compound & method & linear thermal expansion coefficient [10⁻⁶/K] \\
\hline
Ba (500 K) & experiment & 22.7 \\
Co (in the basal plane, 306 to 373 K) & experiment & 12.6 \\